Values from experiment

Experiments find that LiAlSi2O6 (α-spodumene, 298.15 K) has a standard entropy of 129.3 J/(mol K). Experiments find that CuSO4(H2O)5 (II) has a standard entropy of 300.4 J/(mol K). Experiment gives AgP2 (298 K) a standard entropy of 91.2 J/(mol K). Experiments find that Nb (cubic, 298 K) has a standard entropy of 36 J/(mol K). Experiment gives Pd (298 K) a standard entropy of 37.8 J/(mol K). Experiments find that P4O10 (298 K) has a standard entropy of 240 J/(mol K). Experiment gives Ca2P2O7 (298 K) a standard entropy of 189.24 J/(mol K). Experiment gives InP (298 K) a standard entropy of 59.75 J/(mol K).